Reported measurements

Au7In3 (P-3, Au7In3 type) | lab-measured | unit cell a = 12.215 Å, c = 8.509 Å
Na0.875Ca8.375Al5.175Fe0.450Si0.375O18 (orthorhombic) | lab-measured | unit cell a = 10.879 Å, b = 10.845 Å, c = 15.106 Å
Sc6Ni16Si7 (Fm-3m, Mg6Cu16Si7 type) | lab-measured | unit cell a = 11.429 Å
InN (P63mc, film, wurtzite, N-polar c-plane film on sapphire, in-plane strain +2.26e-4) | lab-measured | unit cell a = 3.538 Å, c = 5.704 Å
BaTl0.5Ta0.5O3 (Fm-3m, (NH4)3FeF6 type) | lab-measured | unit cell a = 8.42 Å
RbEuSiS4 (orthorhombic) | lab-measured | unit cell a = 6.392 Å, b = 6.634 Å, c = 17.001 Å
CsNbO3 (monoclinic) | lab-measured | unit cell a = 5.148 Å, b = 15.89 Å, c = 9.143 Å
Mg2Cu (powder, orthorhombic, nanocrystalline, mechanically alloyed and annealed) | lab-measured | unit cell a = 9.119 Å, c = 5.271 Å
Tm (P63/mmc, hcp, 293 K) | lab-measured | unit cell a = 3.537 Å, c = 5.562 Å
V3O5 (monoclinic P2/c, 298 K) | lab-measured | unit cell a = 10.004 Å, b = 5.04 Å, c = 9.854 Å
Nb3Al2N (cubic) | lab-measured | unit cell a = 7.034 Å
Bi1.6Pb0.4Sr1.6Ca2Cu2.8O9.2 (polycrystal, 2223, nominal starting composition, pseudotetragonal average cell, 300 K) | lab-measured | unit cell a = 5.405 Å, b = 5.405 Å, c = 37.04 Å
Mg24Tb5 (I-43m, αMn type) | lab-measured | unit cell a = 11.283 Å
Yb0.1Rh4Sb12 (filled skutterudite) | lab-measured | unit cell a = 9.229 Å
Ta2O5 (β) | lab-measured | unit cell a = 6.2 Å, b = 3.66 Å, c = 3.89 Å
Ag3Sn (ε, Cu3Ti type) | lab-measured | unit cell a = 5.968 Å, b = 4.78 Å, c = 5.184 Å